compound	thermal conductivity (measured) [W/(m K)]
Ti (99.9% pure, 100 K)	31
Si (polycrystal, dense, fine-grained, typical value, 1273 K)	26
C (Fd-3m, diamond, type IIa, insulator, 400 K)	1540
ThO2 (nonporous, 673 K)	5.99
SiO2 (amorphous, fused quartz, 400 K)	1.51
Al6Si2O13 (ceramic, mullite, 298 K)	4.7
SiC (substrate material, 298 K)	430
PbTe (doped thermoelectric material)	2.5
Rb (273 K)	56
Pu0.9665Ga0.0335 (Fm-3m, δ, fcc, from measured diffusivity and literature specific heat, 673 K)	16.8
Pb (373 K)	33.4
TiO2 (ceramic, 1400 K)	3.3
Mo (engineering material, 293 K)	147
KF (polycrystal, pressed compact, 273 K)	7.07
Cu (electrolytic copper conductor wire)	400
Si3N4 (ceramic, hot-pressed 1900 °C, 4 wt% MgO additive, 298 K)	26
Ir0.5Rh0.5Sb3 (Im-3, skutterudite, lattice part, 298 K)	9
CaSiO3 (wollastonite)	2.5
Au (bulk)	300
Al2O3 (298 K)	36.2
TiB2	100
InAs (lattice part, doped to Seebeck coefficient of 200 uV/K, 298 K)	30
MgO (1873 K)	6.87
Sn (298 K)	64.2